By experiment, one obtains for LiF (Fm-3m, NaCl type) a linear thermal expansion coefficient of 32 10⁻⁶/K.
Measurements on Zr (α, along c) yield a linear thermal expansion coefficient of 6.96 10⁻⁶/K.